Researchers measured NaCa3UO2(CO3)3(SO4)F(H2O)10 (schrockingerite) and found that its unit cell is a = 9.63 Å, b = 9.63 Å, c = 14.39 Å.
Researchers measured BaLa0.5Nb0.5O3 (tetragonal perovskite, cell of 8 formula units) and found that its unit cell is a = 8.61 Å, c = 8.69 Å.
Researchers measured Pt5Ga3 (orthorhombic) and found that its unit cell is a = 8.03 Å, b = 7.44 Å, c = 3.95 Å.
Researchers measured K2Fe2B2P4O16(OH)2 (triclinic) and found that its unit cell is a = 5.17 Å, b = 8.09 Å, c = 8.34 Å.
Researchers measured CuS (P63/mmc, covellite type (B18)) and found that its unit cell is a = 3.79 Å, c = 16.38 Å.
Researchers measured HfGeSe (tetragonal) and found that its unit cell is a = 3.69 Å, c = 8.2 Å.
When HoFeO3 (distorted perovskite) is measured, the unit cell is a = 5.28 Å, b = 5.59 Å, c = 7.6 Å.
Researchers measured Ge5As2Te8 (trigonal) and found that its unit cell is a = 4.11 Å.
When ZrSiSe (tetragonal) is measured, the unit cell is c = 8.36 Å.
Researchers measured Hg0.2Pb0.8 (Fm-3m, fcc solid solution) and found that its unit cell is a = 4.87 Å.
Researchers measured TiS2 (octahedral coordination) and found that its unit cell is a = 3.41 Å, c = 5.7 Å.
When Np3S4 (I-43d, Th3P4 type) is measured, the unit cell is a = 8.44 Å.